In the laboratory, Nb3Si (P42/n, Ti3P type, incongruent) shows a melting point of 1940 °C. According to lab measurements, Cr23C6 (complex cubic, approximate) has a melting point of 1550 °C. In the laboratory, Lu2PbSe4 (congruent) shows a melting point of 1200 °C. According to lab measurements, PSBr3 (Pa-3) has a melting point of 38 °C. According to lab measurements, ZnS (Ag-doped scintillator) has a melting point of 1850 °C. In the laboratory, VCl4 shows a melting point of -26 °C. In the laboratory, K2Se5 shows a melting point of 190 °C. In the laboratory, PbBi4S7 (incongruent) shows a melting point of 730 °C.